Table 3. Band gap of some solids
Material	Eg (eV)
W2Zr	0
WSe2	1.2